[experimental] SiO2 (at 5000 nm, quartz, along c): extinction coefficient = 0.00091
[experimental] Fe (at 532 nm, 298 K): extinction coefficient = 3.3
[experimental] Mo (at 400 nm, 298 K): extinction coefficient = 3.2
[experimental] Ag (film, at 750 nm, chemically deposited, 298 K): extinction coefficient = 5.2
[experimental] Co (at 12398 nm, in the basal plane): extinction coefficient = 32
[experimental] InP (at 399.9 nm, 524 K): extinction coefficient = 2
[experimental] Cs3Sb (at 650 nm): extinction coefficient = 1.3
[experimental] Pb (film, at 10000 nm, 78 K): extinction coefficient = 54
[experimental] Ag (at 1550 nm): extinction coefficient = 11
[experimental] MoSe2 (P63/mmc, at 400 nm, 2H): extinction coefficient = 3
[experimental] Ag (at 632.8 nm): extinction coefficient = 4.4
[experimental] Al (at 563.6 nm): extinction coefficient = 6.8
[experimental] Au (at 200 nm): extinction coefficient = 1.2
[experimental] Co (at 589 nm): extinction coefficient = 4
[experimental] Fe (at 476.8 nm): extinction coefficient = 3.3
[experimental] MoSe2 (P63/mmc, at 630 nm, 2H): extinction coefficient = 1.2